Experimental results

Task: give the experimental result for GaN (P63mc, wurtzite, direct, 0 K).
Answer: band gap 3.44 eV